Measured properties

| composition | unit cell, experimental |
|---|---|
| MgAl2O4 (Fd-3m, powder, spinel) | a = 8.07 Å |